Bi2V0.8Ti0.2O5.5 (γ, oxygen-deficient (5.5-δ), 298 to 1073 K) | measured | linear thermal expansion coefficient 10.04 10⁻⁶/K
GdVO4 (I41/amd, zircon, along a, 298 to 1273 K) | measured | linear thermal expansion coefficient 3.6 10⁻⁶/K
HgI2 (313 K) | measured | linear thermal expansion coefficient 23.87 10⁻⁶/K
SiC (cubic, whisker) | measured | linear thermal expansion coefficient 4 10⁻⁶/K
Co (273 to 373 K) | measured | linear thermal expansion coefficient 12.6 10⁻⁶/K
CaSO4(H2O)2 (gypsum, tensor component alpha22, along b, 298 K) | measured | linear thermal expansion coefficient 41.4 10⁻⁶/K
Pb (253 to 373 K) | measured | linear thermal expansion coefficient 29.2 10⁻⁶/K
Cu (Fm-3m, fcc, 293 to 373 K) | measured | linear thermal expansion coefficient 16.4 10⁻⁶/K
ZrScW2PO12 (polycrystal, orthorhombic, Pnca setting, along c, 303 to 873 K) | measured | linear thermal expansion coefficient -2.82 10⁻⁶/K
SiC (alpha, 298 to 2773 K) | measured | linear thermal expansion coefficient 5.94 10⁻⁶/K
SiC (ceramic, mean value, approximate, hot-pressed, temperature range not restated) | measured | linear thermal expansion coefficient 4.55 10⁻⁶/K
Al2O3 (ceramic) | measured | linear thermal expansion coefficient 6.1 10⁻⁶/K
La0.9Sr0.1Ga0.8Mg0.2O2.85 (300 to 1073 K) | measured | linear thermal expansion coefficient 10.4 10⁻⁶/K
SiC (P63mc, 4H, along c) | measured | linear thermal expansion coefficient 4.13 10⁻⁶/K
Al (polycrystal, microwave sintered and hot extruded) | measured | linear thermal expansion coefficient 23.65 10⁻⁶/K
I2 | measured | linear thermal expansion coefficient 90 10⁻⁶/K
AgCl (120 K) | measured | linear thermal expansion coefficient 22.8 10⁻⁶/K
Ti (273 to 373 K) | measured | linear thermal expansion coefficient 8.36 10⁻⁶/K
HfO2 (293 to 1273 K) | measured | linear thermal expansion coefficient 5.8 10⁻⁶/K
Sn (298 K) | measured | linear thermal expansion coefficient 25 10⁻⁶/K
Eu2O3 (one value for both Eu2O3 and Sc2O3, 298 to 701 K) | measured | linear thermal expansion coefficient 8.5 10⁻⁶/K
HfC0.99 | measured | linear thermal expansion coefficient 6.6 10⁻⁶/K
Mo5Si3 (I4/mcm, powder, W5Si3 type, along c, 293 to 773 K) | measured | linear thermal expansion coefficient 13.7 10⁻⁶/K
CdLi (600 K) | measured | linear thermal expansion coefficient 47 10⁻⁶/K